The accepted value for the band gap of PbTe is around 0.31 eV. Te is a narrow-gap material. Its band gap is around 0.33 eV.